Values from experiment

[measured] Al2O3 (approximate value): thermal conductivity = 25 W/(m K)